compound, source, gap (negative if inverted) [meV]
HgTe (77 K), measured, -261